Values from experiment

Measurements on Be(NO3)2(H2O)3 yield a melting point of 60 °C.
Measurements on CsGd2F7 (congruent) yield a melting point of 1160 °C.
By experiment, one obtains for Al2Ca (Fd-3m, C15) a melting point of 1080 °C.
By experiment, one obtains for CaAl2Si2O8 (anorthite, congruent, at 1 atm) a melting point of 1550 °C.
Measurements on Mo yield a melting point of 2640 °C.
Measurements on SO3 (γ) yield a melting point of 17 °C.
By experiment, one obtains for Zn(NO3)2(H2O) a melting point of 74 °C.
Measurements on BiCl3 yield a melting point of 232 °C.
Measurements on CsNO3 yield a melting point of 409 °C.
By experiment, one obtains for RbBF4 a melting point of 590 °C.
By experiment, one obtains for GdS (cubic) a melting point of 2030 °C.
By experiment, one obtains for KB5O8 (II) a melting point of 760 °C.
Measurements on Pt0.78Rh0.22 (13 wt% Rh) yield a melting point of 1850 °C.
By experiment, one obtains for ZrC (approximate value) a melting point of 3500 °C.
Measurements on Pu (ε, bcc) yield a melting point of 640 °C.
By experiment, one obtains for KNbOCl4 a melting point of 440 °C.
By experiment, one obtains for Sr3Sn2S7 (orthorhombic, incongruent) a melting point of 810 °C.
By experiment, one obtains for KIO3 (monoclinic) a melting point of 560 °C.
By experiment, one obtains for Si2H6 a melting point of -133 °C.
By experiment, one obtains for NaI (cubic) a melting point of 661 °C.
By experiment, one obtains for AlB12 (α) a melting point of 2160 °C.
Measurements on Si2F6 yield a melting point of -19 °C.
By experiment, one obtains for Fe2TiO4 a melting point of 1390 °C.
Measurements on TaC (face centered cubic) yield a melting point of 3880 °C.
Measurements on As (metallic, under 36 atm pressure, sublimes at 1 atm) yield a melting point of 817 °C.
By experiment, one obtains for NaZnF3 (α, incongruent) a melting point of 744 °C.
Measurements on YScO3 (Ia-3, cubic sesquioxide) yield a melting point of 2050 °C.
Measurements on KBr (fcc) yield a melting point of 734 °C.
By experiment, one obtains for LaCrO3 a melting point of 2510 °C.
Measurements on Nb3Ge yield a melting point of 1910 °C.
Measurements on Bi2Sr2CaCu2O8 (Bi-2212, incongruent, 0.2 atm oxygen partial pressure) yield a melting point of 870 °C.
Measurements on NH4HF2 (solid) yield a melting point of 124 °C.